Laboratory data

- Sb (rhombohedral): cohesive energy (experimental) 2.75 eV per atom
- C (Fd-3m, diamond): cohesive energy (experimental) 7.36 eV per atom
- Sn (four-coordinate structure): cohesive energy (experimental) 3.14 eV per atom
- VN (Fm-3m, NaCl type): cohesive energy (experimental) 6.24 eV per atom
- Rh (heat of condensation): cohesive energy (experimental) 5.6 eV per atom
- Br (solid, heat of atomization at 300 K or melting point, whichever lower): cohesive energy (experimental) 1.21 eV per atom
- Cu (sublimation energy at 0 K, 0 K): cohesive energy (experimental) 3.55 eV per atom
- I (orthorhombic C, atomization enthalpy at 298 K, 298 K): cohesive energy (experimental) 1.13 eV per atom
- As4O6 (arsenolite, 0 K): cohesive energy (experimental) 4.1007 eV per atom
- O (solid): cohesive energy (experimental) 2.6 eV per atom
- Cd (corrected to 0 K, 0 K): cohesive energy (experimental) 1.16 eV per atom
- Rh2S3: cohesive energy (experimental) 4.61 eV per atom
- KCl: cohesive energy (experimental) 3.21 eV per atom
- RbCl: cohesive energy (experimental) 3.35 eV per atom
- Hg (solid): cohesive energy (experimental) 0.694 eV per atom
- Pb (heat of atomization): cohesive energy (experimental) 2.02 eV per atom
- W (heat of atomization): cohesive energy (experimental) 8.8 eV per atom
- Fe3O4: cohesive energy (experimental) 4.97 eV per atom
- TlBr (Pm-3m, CsCl type): cohesive energy (experimental) 2.389 eV per atom
- Sn (tabulated as surface binding energy, taken equal to cohesive energy): cohesive energy (experimental) 3.14 eV per atom
- AlN (P63mc, wurtzite): cohesive energy (experimental) 5.835 eV per atom
- Hg (solid): cohesive energy (experimental) 0.6 eV per atom
- Fe: cohesive energy (experimental) 4 eV per atom
- Zn (P63/mmc, hcp, 0 K): cohesive energy (experimental) 1.35 eV per atom